Values from experiment

When Fe2.22Mg0.39Ca0.21Mn0.18Al2Si3O12 (Ia-3d, garnet, displacement [001], along [110]) is measured, the transverse speed of sound is 4.67 km/s.
Researchers measured Mg1.86Fe0.14SiO4 (olivine, displacement along [010], along [101]) and found that its transverse speed of sound is 4.662 km/s.
Researchers measured FeO (Fm-3m, polycrystal, rock salt) and found that its transverse speed of sound is 3.06 km/s.
When Na0.47Ca0.53Al1.53Si2.47O8 (plagioclase, displacement along [100], along [001]) is measured, the transverse speed of sound is 3.4 km/s.
Researchers measured Ag (isotropic) and found that its transverse speed of sound is 1.6 km/s.
Researchers measured BeO (P63mc, wurtzite, Hill average from single-crystal constants, 298 K) and found that its transverse speed of sound is 7.411 km/s.
Researchers measured Na2Al2Si3O10(H2O)2 (natrolite, isotropic polycrystalline average) and found that its transverse speed of sound is 3.53 km/s.
When CsCl (Pm-3m, CsCl type, Hill average from single-crystal constants, 286 K) is measured, the transverse speed of sound is 1.594 km/s.
When NaBr (polarized along [1-10], along [110], 293 K) is measured, the transverse speed of sound is 2.13 km/s.
When Nb (cubic, 0 K) is measured, the transverse speed of sound is 2.149 km/s.
Researchers measured KBr (along [100], 293 K) and found that its transverse speed of sound is 1.36 km/s.
When SiO2 (amorphous, vitreous silica) is measured, the transverse speed of sound is 3.76 km/s.
Researchers measured C (Fd-3m, diamond, along [111]) and found that its transverse speed of sound is 12.06 km/s.
Researchers measured SiO2 (amorphous) and found that its transverse speed of sound is 3.66 km/s.